{"formula": "LiBaCoF6 (LiBaCrF6 type)", "source": "measured", "monoclinic angle β [°]": 90.99}
{"formula": "Pu (β, 463 K)", "source": "measured", "monoclinic angle β [°]": 92.13}
{"formula": "Ca2Cu(UO2)(CO3)4(H2O)6 (voglite)", "source": "measured", "monoclinic angle β [°]": 104}
{"formula": "Ca2SiO4 (α'm, 1173 K)", "source": "measured", "monoclinic angle β [°]": 91.3}
{"formula": "Lu2(SO4)3(H2O)8 (monoclinic)", "source": "measured", "monoclinic angle β [°]": 103}
{"formula": "CaMg(PO4)F (isokite)", "source": "measured", "monoclinic angle β [°]": 112.2}
{"formula": "Cu1.12Ag0.81Pb0.27Bi5.35S9 (makovickyite)", "source": "measured", "monoclinic angle β [°]": 99.5}
{"formula": "Pb5Sb8S17 (plagionite)", "source": "measured", "monoclinic angle β [°]": 107.33}